composition	core-level binding energy (lab-measured) [eV]
Y (2p1/2, for Y)	2156
Pb (film, 4f7/2, approximate, metallic component in junction electrode, for Pb)	137
Sb2O3 (1s, for O)	529.8
Cs (5p1/2, for Cs)	14.1